Experimental results

Q: What monoclinic angle β has been measured for AgO (298 K)?
A: 107.5 °.

Q: What monoclinic angle β has been measured for NaScSi2O6 (pyroxene, aegirine type)?
A: 107.2 °.

Task: give the experimental result for Fe(H2AsO4)3(H2O)5.
Answer: monoclinic angle β 91.8 °

Q: What monoclinic angle β has been measured for Mg6Si4O10(OH)8 (antigorite)?
A: 91.4 °.

Task: give the experimental result for NaCa2Mg5Si7AlO22(OH)2 (edenite).
Answer: monoclinic angle β 104.4 °

Q: What monoclinic angle β has been measured for Pb2Ge(SeO3)4 (monoclinic)?
A: 96.376 °.

Task: give the experimental result for HoK(PO3)4 (type III).
Answer: monoclinic angle β 93 °

Task: give the experimental result for CaAl2Si3O10(H2O)3 (scolecite).
Answer: monoclinic angle β 90.64 °

Task: give the experimental result for NaB3O5 (α, 295 K).
Answer: monoclinic angle β 104.48 °

Task: give the experimental result for CsFeF4(H2O)2 (I2/a setting, 298 K).
Answer: monoclinic angle β 104.73 °

Task: give the experimental result for CuTb3.33Pb1.5Se7 (monoclinic).
Answer: monoclinic angle β 104.68 °

Task: give the experimental result for HBO2 (clinometaborite).
Answer: monoclinic angle β 93.2 °

Q: What monoclinic angle β has been measured for MgSiO3 (clinoenstatite, monoclinic)?
A: 108.33 °.

Q: What monoclinic angle β has been measured for Na2SeO4(H2O)10 (monoclinic)?
A: 107.92 °.

Task: give the experimental result for Mg3(PO4)2(H2O)8 (bobierrite).
Answer: monoclinic angle β 105.01 °

Task: give the experimental result for Th3CH4 (monoclinic).
Answer: monoclinic angle β 119 °

Task: give the experimental result for KHCO3 (monoclinic).
Answer: monoclinic angle β 103.75 °

Task: give the experimental result for Mg0.32Mg2.36Fe0.48Al0.16Al1.28Si2.72O10(OH)2(H2O)4 (vermiculite).
Answer: monoclinic angle β 97 °

Q: What monoclinic angle β has been measured for Tb2(OH)4SO4(H2O)2 (powder)?
A: 90.091 °.

Q: What monoclinic angle β has been measured for CoSO4(H2O)7 (bieberite)?
A: 105.4 °.

Q: What monoclinic angle β has been measured for Ca2.93Mg0.07Al0.02Si0.98O4.99 (powder, M3, supercell, Z = 36)?
A: 94.137 °.

Task: give the experimental result for MgAl2(SO4)4(H2O)22 (pickeringite).
Answer: monoclinic angle β 95 °

Task: give the experimental result for Na0.38K0.12Ca1.8Mg5.2Al0.23Si7.8O22(OH)1.3F0.7 (tremolite).
Answer: monoclinic angle β 104.79 °

Task: give the experimental result for K3BAs2.
Answer: monoclinic angle β 111.68 °